Measured properties

UGeSe (I4/mmm, UGeTe type, for U) by measurement -> ordered moment 0.3 μB
CaFe2As2 (orthorhombic, for Fe, along a) by measurement -> ordered moment 0.8 μB